Reported measurements

Task: give the experimental result for Al (film, at 1100 nm).
Answer: refractive index 1.01

Q: What refractive index has been measured for Na3PO4(H2O)12 (at 589 nm, anisotropic crystal)?
A: 1.4458.

Task: give the experimental result for ZrO2 (at 589 nm, baddeleyite, natural mineral, 95.2 wt% ZrO2, greatest principal value).
Answer: refractive index 2.243

Q: What refractive index has been measured for Fe(SO4)(OH)(H2O)2 (at 589 nm, butlerite, natural, Argentina, greatest principal value)?
A: 1.741.

Q: What refractive index has been measured for Pt (film, at 1969 nm)?
A: 5.919.

Q: What refractive index has been measured for Al2O3 (R-3c, corundum, in the basal plane)?
A: 1.763.

Q: What refractive index has been measured for Mg3Pr2(NO3)12(H2O)24 (at 589 nm, least principal value)?
A: 1.5182.

Q: What refractive index has been measured for SrSO4 (at 589 nm, celestite, birefringent, single value)?
A: 1.62.